Reported measurements

Measurements on Al2O3 (R-3c, corundum, in the basal plane, 313 K) yield a linear thermal expansion coefficient of 5.4 10⁻⁶/K. Measurements on Cu0.71Zn0.29 yield a linear thermal expansion coefficient of 18 10⁻⁶/K. Measurements on GaN (P63mc, wurtzite, along c, 250 to 600 K) yield a linear thermal expansion coefficient of 4.5 10⁻⁶/K. Measurements on Cu (commercial purity, oxygen-bearing, 293 to 573 K) yield a linear thermal expansion coefficient of 17.64 10⁻⁶/K.